Laboratory data

According to lab measurements, BaCoF4 has a unit cell of a = 4.21 Å, b = 14.628 Å, c = 5.852 Å.